Laboratory data

By experiment, one obtains for Eu (enthalpy of atomization at 298 K, 298 K) a cohesive energy of 42 kcal/mol. Measurements on Bi (rhombohedral, sublimation enthalpy to monatomic gas, 298.15 K) yield a cohesive energy of 50 kcal/mol. By experiment, one obtains for Ho (heat of atomization at 298 K, 298 K) a cohesive energy of 70 kcal/mol. By experiment, one obtains for C (heat of atomization at 300 K, 300 K) a cohesive energy of 171 kcal/mol.